Laboratory data

- SnS2 (trigonal): formation enthalpy (experimental) -168 kJ/mol
- ZnI2 (298 K): formation enthalpy (experimental) -209 kJ/mol
- FeSO4 (recommended value, 298.15 K): formation enthalpy (experimental) -929 kJ/mol
- Ca4Ti3O10 (orthorhombic, 298 K): formation enthalpy (experimental) -5670 kJ/mol
- TiO2 (nonstoichiometric compound, 298 K): formation enthalpy (experimental) -944 kJ/mol
- K2Mg(SO4)2(H2O)6 (monoclinic): formation enthalpy (experimental) -4540 kJ/mol
- Ca6Al2(SO4)3(OH)12(H2O)26 (298 K): formation enthalpy (experimental) -17500 kJ/mol
- Li0.55UO3 (γ, 298.15 K): formation enthalpy (experimental) -1390 kJ/mol
- CaTe: formation enthalpy (experimental) -272 kJ/mol
- Bi2Te3 (298 K): formation enthalpy (experimental) -77 kJ/mol
- K2B4O7 (298 K): formation enthalpy (experimental) -3330 kJ/mol
- U(SO4)2 (298 K): formation enthalpy (experimental) -2310 kJ/mol
- Al3Ni2 (δ): formation enthalpy (experimental) -283 kJ/mol
- MgSO4 (orthorhombic, 298 K): formation enthalpy (experimental) -1280 kJ/mol
- Al2O3 (298 K): formation enthalpy (experimental) -1670 kJ/mol
- KBH4 (298 K): formation enthalpy (experimental) -243 kJ/mol